- Ca0.98Mn0.92Mg0.1Fe0.008SiO4 (olivine): unit cell (lab-measured) a = 4.91 Å, b = 11.15 Å, c = 6.49 Å
- Ca2Mg5Si8O22(OH)2 (tremolite): unit cell (lab-measured) a = 9.84 Å, b = 18.02 Å, c = 5.27 Å